K2Se (298.15 K) by measurement -> formation enthalpy -398.7 kJ/mol
Fe2SiO4 (orthorhombic) by measurement -> formation enthalpy -1480 kJ/mol
VO (298 K) by measurement -> formation enthalpy -431.8 kJ/mol
VCl2 by measurement -> formation enthalpy -462 kJ/mol
NaBF4 (298 K) by measurement -> formation enthalpy -1844.7 kJ/mol
Mn3O4 (298 K) by measurement -> formation enthalpy -1387 kJ/mol
Be3N2 (α, 298.15 K) by measurement -> formation enthalpy -588.3 kJ/mol
FeCl2(NH3)2 (298 K) by measurement -> formation enthalpy -605 kJ/mol
As2Se3 (298 K) by measurement -> formation enthalpy -81.1 kJ/mol
ThTi2O6 (C2/m, brannerite) by measurement -> formation enthalpy -3095 kJ/mol
HgBr2 (298 K) by measurement -> formation enthalpy -170.7 kJ/mol
NbC (Fm-3m, NaCl type) by measurement -> formation enthalpy -139.8 kJ/mol